Consider CdI2, which has an energy gap of 3.5 eV. HgI2 (tetragonal) has an energy gap of 2.13 eV.